Experimental results

composition, source, unit cell
"Tm5Co4Ge10 (P4/mbm, Sc5Co4Si10 type)", lab-measured, "a = 12.62 Å, c = 4.14 Å"
Sc2(WO4)3 (orthorhombic), lab-measured, "a = 9.6 Å, b = 13.3 Å, c = 9.51 Å"
"Pr0.7Sr0.3Co0.2Fe0.6Al0.2O3 (ceramic, orthorhombic perovskite, oxygen content 3-delta, 298 K)", lab-measured, "a = 5.47 Å, b = 5.44 Å, c = 7.69 Å"
"MgCa4Al4(PO4)6(OH)4(H2O)12 (montgomeryite, monoclinic)", lab-measured, b = 24.12 Å
"NdOF (R-3m, β, rhombohedral)", lab-measured, "a = 3.95 Å, c = 19.7 Å"
LiScSi2O6 (pyroxene (spodumene structure)), lab-measured, "a = 9.8 Å, b = 8.96 Å, c = 5.35 Å"
Ba2S3 (I41md), lab-measured, "a = 6.11 Å, c = 15.95 Å"
"Ga13Na7 (R-3m, rhombohedral, hR360, prepared with excess Ga)", lab-measured, "a = 14.96 Å, c = 38.93 Å"
"Cs4TlSbBr12 (tetragonal, distorted K2PtCl6 type, 294 K)", lab-measured, "a = 7.68 Å, c = 10.89 Å"
"Mg12Nd (β (tetragonal), precipitate in Mg alloy matrix)", lab-measured, c = 5.9 Å
"BaFe12O19 (powder, 298 K)", lab-measured, c = 23.21 Å
Pr3Ni2Ga2 (La3Ni2Ga2 type), lab-measured, "a = 5.65 Å, b = 8.11 Å"
ErNi3Al16 (orthorhombic), lab-measured, "a = 3.96 Å, b = 15.63 Å, c = 26.81 Å"
"CrB2 (P6/mmm, C32)", lab-measured, "a = 2.97 Å, c = 3.07 Å"
FeSi2 (β), lab-measured, "a = 9.86 Å, b = 7.79 Å, c = 7.83 Å"
"Zr3Al (Pm-3m, L1_2)", lab-measured, a = 4.38 Å